- NdFe4As12 (Im-3, filled skutterudite): Curie temperature (lab-measured) 14.6 K
- Co2MnGa0.5Sn0.5: Curie temperature (lab-measured) 770 K
- DyAl2: Curie temperature (lab-measured) 63 K
- Fe2TiO4: Curie temperature (lab-measured) 142 K